Measured properties

formula, source, resistivity [μΩ cm]
"Al (standard conductor-grade value, 293 K)", experimental, 2.857
"Cs (residual resistivity subtracted, 200 K)", experimental, 12.22
PbO2 (298 K), experimental, 90.8
In (291 K), experimental, 9.1
Fe (293 K), experimental, 10.5
"Ag (commercial purity, 293 K)", experimental, 1.62
"Zn (ideal, residual resistivity subtracted, 80 K)", experimental, 1.16
Fe (473 K), experimental, 21.5
Mo (2600 K), experimental, 74
"Au (conductivity, 99.9% pure, 467.7 K)", experimental, 3.77
"Fe80B20 (amorphous, metallic glass)", experimental, 122
"Mg (in the basal plane, 293 K)", experimental, 4.58